Values from experiment

By experiment, one obtains for InSb (F-43m, zincblende, 77 K) a zone-centre LO phonon of 191 cm⁻¹.
Measurements on CsI yield a zone-centre LO phonon of 90 cm⁻¹.